Experimental results

## Fe (soft iron, 273 to 373 K)
Experimental results
linear thermal expansion coefficient: 12 10⁻⁶/K

## Pr (P63/mmc, α, double close-packed hexagonal, average over directions, 297 K)
Experimental results
linear thermal expansion coefficient: 6.7 10⁻⁶/K

## Eu2O3 (300 to 373 K)
Experimental results
linear thermal expansion coefficient: 10.4 10⁻⁶/K

## Na (recommended values, 350 K)
Experimental results
linear thermal expansion coefficient: 74 10⁻⁶/K

## NaI (cubic)
Experimental results
linear thermal expansion coefficient: 44.7 10⁻⁶/K

## W (at STP)
Experimental results
linear thermal expansion coefficient: 4.5 10⁻⁶/K

## Nb (polycrystal, annealed, 1673 K)
Experimental results
linear thermal expansion coefficient: 9.2 10⁻⁶/K

## Ge (230 K)
Experimental results
linear thermal expansion coefficient: 5.13 10⁻⁶/K

## SiC (ceramic, representative value for sintered bodies)
Experimental results
linear thermal expansion coefficient: 4.1 10⁻⁶/K

## Zn (hcp, 273 to 373 K)
Experimental results
linear thermal expansion coefficient: 29 10⁻⁶/K

## MgO (periclase, 298 K)
Experimental results
linear thermal expansion coefficient: 10.4 10⁻⁶/K

## Ga2O3 (R-3c, film, α (corundum), epitaxial on sapphire, not freestanding, heated from room temperature, along c)
Experimental results
linear thermal expansion coefficient: 11 10⁻⁶/K